Reported measurements

## Mg2VO4 (Fd-3m, spinel, from susceptibility at this temperature, strongly temperature dependent, for V, 293 K)
Lab-measured results
effective paramagnetic moment: 1.47 μB

## TbGa2 (P6/mmm, AlB2 type, for Tb)
Lab-measured results
effective paramagnetic moment: 9.6 μB

## NdAlO3 (powder, Curie-Weiss fit above 550 K, for Nd)
Lab-measured results
effective paramagnetic moment: 4.14 μB

## MoCl4 (for Mo)
Lab-measured results
effective paramagnetic moment: 2.54 μB

## Mn0.33NbS2 (P6322, for Mn)
Lab-measured results
effective paramagnetic moment: 4.8 μB

## Ce0.6Pr0.4Al2 (average over both rare earths)
Lab-measured results
effective paramagnetic moment: 2.92 μB

## Ru(NH3)5Cl3(H2O) (for Ru, 293 K)
Lab-measured results
effective paramagnetic moment: 2.23 μB

## CrI2(H2O)6 (for Cr, 295 K)
Lab-measured results
effective paramagnetic moment: 4.96 μB

## NdAu2In (Fm-3m, L2_1 (Heusler), for Nd)
Lab-measured results
effective paramagnetic moment: 3.7 μB

## (Au0.98Pd0.02)2Mn (polycrystal, for Mn)
Lab-measured results
effective paramagnetic moment: 4.3 μB

## Cr(NH3)6Br2 (for Cr, 295 K)
Lab-measured results
effective paramagnetic moment: 4.87 μB

## Bi1.2Mn0.8Ti1.6O7 (Fd-3m, pyrochlore, oxygen-deficient (O7-δ), moment at the stated temperature, for Mn, 293 K)
Lab-measured results
effective paramagnetic moment: 3.9 μB

## PrBa2Cu3O7 (oxygen deficiency delta unspecified; Curie-Weiss fit, for Pr)
Lab-measured results
effective paramagnetic moment: 2.94 μB

## Ba2PrBiO6 (C2/m, polycrystal, monoclinic double perovskite, fit above 200 K, 1 T, for Pr)
Lab-measured results
effective paramagnetic moment: 3.15 μB

## Y2Mo2O7 (pyrochlore, for Mo)
Lab-measured results
effective paramagnetic moment: 1.7 μB

## K3Fe(CN)6 (for Fe)
Lab-measured results
effective paramagnetic moment: 2.33 μB

## YbRh2Si2 (I4/mmm, CeCu2Si2 type, Curie-Weiss fit above 200 K, for Yb)
Lab-measured results
effective paramagnetic moment: 4.5 μB

## Au5Mn2 (C2/m, monoclinic, for Mn)
Lab-measured results
effective paramagnetic moment: 5.56 μB

## Fe2O3 (α, rhombohedral, for Fe)
Lab-measured results
effective paramagnetic moment: 6.4 μB

## Yb2(SO4)3(H2O)8 (for Yb, 298 K)
Lab-measured results
effective paramagnetic moment: 4.4 μB

## CeZn11 (I41/amd, BaCd11 type, for Ce)
Lab-measured results
effective paramagnetic moment: 2.54 μB

## Al65Cu20Fe15 (film, icosahedral quasicrystal, all moment assigned to Fe, for Fe)
Lab-measured results
effective paramagnetic moment: 0.28 μB

## Li3NiMgBiO6 (polycrystal, for Ni)
Lab-measured results
effective paramagnetic moment: 2.84 μB

## CuS2 (for Cu, 4.2 to 100 K)
Lab-measured results
effective paramagnetic moment: 0.58 μB